As measured, W (polycrystal, 99.9995% pure rod, sample density) is found to have a density of 19 g/cm³.